## NaCN (γ)
Measured results
elastic constant C12: 14.44 GPa

## NaCl (Fm-3m, rock-salt, 293 K)
Measured results
elastic constant C12: 12.3 GPa

## TaC0.9 (Fm-3m, B1)
Measured results
elastic constant C12: 90 GPa

## Ag (Fm-3m, A1, adiabatic, 298 K)
Measured results
elastic constant C12: 93.4 GPa

## Ni (magnetically saturated)
Measured results
elastic constant C12: 152 GPa

## Pt (cubic)
Measured results
elastic constant C12: 250.7 GPa

## ZnO (Li-doped, high resistivity, 800 C annealed)
Measured results
elastic constant C12: 120.5 GPa

## Pb0.47Sn0.53Te (Fm-3m, NaCl structure, 298 K)
Measured results
elastic constant C12: 13.4 GPa